Values from experiment

Mo0.969Nb0.031 (3 wt% Nb, 293 K) was studied experimentally, and its Young's modulus equals 290 GPa.
Al70.5Pd21Mn8.5 (icosahedral quasicrystal, 298 K) was studied experimentally, and its Young's modulus equals 194 GPa.
As measured, CsI (Pm-3m) is found to have a Young's modulus of 18 GPa.
As measured, Pt0.82Ru0.18 (polycrystal, annealed, nominal 10 wt% Ru) is found to have a Young's modulus of 217 GPa.
As measured, C (Fd-3m, diamond, along [100]) is found to have a Young's modulus of 1050 GPa.
As measured, Ta (wire, 0.08 mm diameter) is found to have a Young's modulus of 190 GPa.
Ba6Gd2Al4O15 (ceramic, about 95% dense ceramic, 298 K) was studied experimentally, and its Young's modulus equals 118 GPa.
As measured, Cu60Zr30Ti10 (amorphous, bulk metallic glass) is found to have a Young's modulus of 114 GPa.